[lab-measured] AlPO4 (berlinite): elastic constant C12 = 10.5 GPa
[lab-measured] MgO: elastic constant C12 = 96 GPa
[lab-measured] CaF2 (Fm-3m, fluorspar, 298 K): elastic constant C12 = 46.6 GPa
[lab-measured] NaBr (cubic, 298 K): elastic constant C12 = 10.6 GPa
[lab-measured] Sn (tetragonal, 298 K): elastic constant C12 = 59.8 GPa
[lab-measured] TiO2 (P42/mnm, rutile, 100 K): elastic constant C12 = 192.4 GPa
[lab-measured] SiO2 (α-cristobalite): elastic constant C12 = 4 GPa
[lab-measured] CdS (P63mc, wurtzite): elastic constant C12 = 52.1 GPa
[lab-measured] Nb3Sn (24.5 at.% Sn, 35 K): elastic constant C12 = 163.7 GPa
[lab-measured] Ag (Fm-3m, fcc, 298 K): elastic constant C12 = 93.7 GPa
[lab-measured] NH4I (Fm-3m, NaCl structure): elastic constant C12 = 4.28 GPa
[lab-measured] Be (P63/mmc, hcp, adiabatic, 298 K): elastic constant C12 = 20.1 GPa
[lab-measured] Ni (Fm-3m, fcc, adiabatic, 300 K): elastic constant C12 = 150 GPa
[lab-measured] NaCl (Fm-3m, rocksalt): elastic constant C12 = 14 GPa
[lab-measured] BaF2 (298 K): elastic constant C12 = 41.57 GPa
[lab-measured] Al (298 K): elastic constant C12 = 60.41 GPa
[lab-measured] Mg2Ge (adiabatic, 298 K): elastic constant C12 = 23 GPa
[lab-measured] AgCl (cerargyrite, 298 K): elastic constant C12 = 36.2 GPa
[lab-measured] Ag: elastic constant C12 = 89.4 GPa
[lab-measured] NaI: elastic constant C12 = 9 GPa
[lab-measured] Fe0.95O (wüstite): elastic constant C12 = 122 GPa
[lab-measured] C60 (fullerite, approximate, rounded value): elastic constant C12 = 9 GPa
[lab-measured] Au (293 K): elastic constant C12 = 157 GPa
[lab-measured] NH4H2PO4: elastic constant C12 = 5.9 GPa